Values from experiment

By experiment, one obtains for Al2O3 (powder, approximate, typical powder) a mean surface energy of 1 J/m².
By experiment, one obtains for ZrC a mean surface energy of 0.9 J/m².